Experiment gives Si (from single-crystal elastic constants, 298 K) a bulk modulus of 100 GPa. Experiments find that MgAl2O4 (isothermal, 300 K) has a bulk modulus of 207.9 GPa. Experiment gives Rh (298 K) a bulk modulus of 264.78 GPa. Experiment gives RbBr (Fm-3m, rock-salt) a bulk modulus of 15.9 GPa.